Laboratory data

- GaPO4: melting point (experimental) 1943 K
- CaAl2O4 (congruent): melting point (experimental) 1875 K